## CsO2 (298 K)
Experimental results
heat capacity: 79 J/(mol K)

## CaCO3 (aragonite, 298.15 K)
Experimental results
heat capacity: 82 J/(mol K)

## Sr4Al2O7 (298 K)
Experimental results
heat capacity: 254 J/(mol K)

## Be(OH)2 (beta)
Experimental results
heat capacity: 66 J/(mol K)

## Na2HPO4(H2O)12 (solid)
Experimental results
heat capacity: 607 J/(mol K)

## Co (293 K)
Experimental results
heat capacity: 25 J/(mol K)

## PbO (litharge (red), 298 K)
Experimental results
heat capacity: 46 J/(mol K)

## KClO3 (273 K)
Experimental results
heat capacity: 98 J/(mol K)

## LaCrO3 (300 K)
Experimental results
heat capacity: 115 J/(mol K)

## Na2B4O7(H2O)10 (borax, 308 K)
Experimental results
heat capacity: 615 J/(mol K)

## BeSO4 (298 K)
Experimental results
heat capacity: 86 J/(mol K)

## Cr (mean over the range, 273 to 373 K)
Experimental results
heat capacity: 24 J/(mol K)